Experimental results

Fe (dilute impurity in iron host, for Ce) | lab-measured | hyperfine field 41 T
Fe3Al (DO3, D site, for Fe, 300 K) | lab-measured | hyperfine field 29.9 T
Fe23B6 (larger of two reported fields, approximate, for Fe) | lab-measured | hyperfine field 28.8 T
GdNi2 (dilute 111Cd probe, first of two non-cubic sites, sample with vacancies, for Cd) | lab-measured | hyperfine field 7.95 T
Fe0.6Ni0.4 (Fm-3m, fcc, for Fe, 80 K) | lab-measured | hyperfine field 34.6 T
YCo12B6 (18g site, average, for Co, 4.2 K) | lab-measured | hyperfine field 3.3 T
FeS (P-62c, powder, troilite, natural meteoritic troilite, for Fe, 298 K) | lab-measured | hyperfine field 31.4 T
FeNi3 (average field, fully disordered, order parameter S = 0, for Fe) | lab-measured | hyperfine field 29.6 T
Y3Fe5O12 (octahedral Fe3+ site, for Fe, 78 K) | lab-measured | hyperfine field 54 T
EuFe2(As0.87P0.13)2 (mean field at Fe site, above Eu ordering, partial magnetic volume fraction, for Fe, 40 K) | lab-measured | hyperfine field 4 T
YCo4B (B site, for B, 4.2 K) | lab-measured | hyperfine field 0.73 T
FeCl3 (saturation value at 0 K, for Fe, 0 K) | lab-measured | hyperfine field 48.7 T
FeF3 (saturated low-temperature value, for Fe) | lab-measured | hyperfine field 62.2 T
PrCo4B (B site, for B, 4.2 K) | lab-measured | hyperfine field 1.48 T
Tb(Ni0.99Fe0.01)2B2C (transferred field at Ni site, approximate, for Fe, 8 K) | lab-measured | hyperfine field 0.8 T
SrFeO2.86 (site I, Fe(4-δ)+, charge disproportionated, for Fe, 4 K) | lab-measured | hyperfine field 42.1 T
Gd3Fe5O12 (polycrystal, garnet, tetrahedral d site, for Fe, 300 K) | lab-measured | hyperfine field 40.2 T
Co (fcc, for Co, 0 K) | lab-measured | hyperfine field 21.34 T
CoGaFeO4 (Fd-3m, spinel, B site, mean, zero applied field, low temperature, for Fe) | lab-measured | hyperfine field 53.3 T
TmFe4B (6i site, 1 B neighbour, for Fe, 300 K) | lab-measured | hyperfine field 18.3 T
Mg0.9Zn0.1Fe2O4 (spinel, A-site, approximate, for Fe, 77 K) | lab-measured | hyperfine field 50 T
Dy2Fe23B3 (24d site, sample listed as amorphous, for Fe, 298 K) | lab-measured | hyperfine field 31.86 T
Ba2Mg2Fe12O22 (Y-type hexaferrite, single sextet, average over sites, for Fe, 298 K) | lab-measured | hyperfine field 41.5 T
Nd3Fe24.5Cr4.5 (Fe site type 4, for Fe, 4.2 K) | lab-measured | hyperfine field 15.8 T
Fe3O4 (magnetite, Fe2.5+ B site, average field, for Fe, 298 K) | lab-measured | hyperfine field 45.9 T
FeNi (average field, laboratory-ordered alloy, ordering incomplete, for Fe, 298 K) | lab-measured | hyperfine field 31.6 T
Fe2O3 (maghemite (γ), site with isomer shift 0.27 mm/s, for Fe, 300 K) | lab-measured | hyperfine field 49.9 T
Fe3B (polycrystal, single fitted sextet, phase in multiphase ribbon annealed at 500 C, for Fe, 298 K) | lab-measured | hyperfine field 25.8 T
TmTe (low temperature, Tm2+, for Tm) | lab-measured | hyperfine field 345 T
Fe (α, main α-Fe site, in annealed multiphase Fe75Zr25, for Fe, 298 K) | lab-measured | hyperfine field 33 T
Fe2O3 (R-3c, powder, hematite, natural sample, for Fe, 110 K) | lab-measured | hyperfine field 54.2 T
Gd2Fe14B (8j2 site, for Fe, 298 K) | lab-measured | hyperfine field 34.5 T